Q: What unit cell has been measured for Mg2(CO3)(HBO3)(H2O)5 (canavesite)?
A: a = 23.49 Å, b = 6.164 Å, c = 21.91 Å.

Task: give the experimental result for NaFeO2 (R-3m, CsCl2I type).
Answer: unit cell a = 3.019 Å

Task: give the experimental result for K3UF7 (α, cubic).
Answer: unit cell a = 9.21 Å

Q: What unit cell has been measured for TcN0.75 (rocksalt-based)?
A: a = 3.985 Å.

Task: give the experimental result for Cs2NaLaBr6 (tetragonal).
Answer: unit cell a = 11.62 Å, c = 11.605 Å

Q: What unit cell has been measured for Ba4Zn2Fe52O84 (R-3m)?
A: c = 153.85 Å.

Task: give the experimental result for HfB2 (P6/mmm, C32).
Answer: unit cell a = 3.14 Å, c = 3.47 Å

Q: What unit cell has been measured for (PbO)3(H2O) (powder, tetragonal)?
A: a = 8.009 Å, c = 9.312 Å.

Q: What unit cell has been measured for NaH2PO4H2O (orthorhombic)?
A: a = 7.604 Å, b = 7.897 Å, c = 7.369 Å.

Q: What unit cell has been measured for Ba(La0.5Re0.5)O3 (Fm-3m, (NH4)3FeF6 type ordered perovskite)?
A: a = 8.58 Å.

Q: What unit cell has been measured for LiNaCO3 (triclinic)?
A: a = 14.265 Å, b = 14.261 Å, c = 3.38 Å.

Q: What unit cell has been measured for HfO2 (monoclinic baddeleyite, 298 K)?
A: a = 5.118 Å, b = 5.186 Å, c = 5.284 Å.